When PbBr2 (for Br) is measured, the vacancy migration energy is 7 kcal/mol. When KBr (for K) is measured, the vacancy migration energy is 15 kcal/mol. Researchers measured PbCl2 (for Cl) and found that its vacancy migration energy is 8 kcal/mol. Researchers measured CaF2 (anion vacancy, for F) and found that its vacancy migration energy is 12.9 kcal/mol.